Laboratory data

formula	static permittivity (measured)
SrLaGaO4 (tetragonal, microwave frequencies)	22
Ba0.4Sr0.6TiO3 (ceramic, at 1.7 GHz)	672